| formula | formation enthalpy [kJ/mol], experimental |
|---|---|
| CuBr2 (298 K) | -139 |
| Yb2O3 (C-type) | -1820 |
| Na2SO3 (298.15 K) | -1120 |
| Cr3O4 (298 K) | -1420 |
| SrUO4 (β (orthorhombic), 298.15 K) | -1990 |
| Na2O (Fm-3m, C1 type, 298 K) | -431 |
| Cs2SO3 (298 K) | -1100 |
| MgGa2 (derived from measured fusion and liquid mixing enthalpies) | -28 |
| ThO2 | -1200 |
| CdS (298 K) | -144 |
| U2O3F6 (298.15 K) | -3580 |
| Fe3O4 (Fd-3m, magnetite, 298.15 K) | -1120 |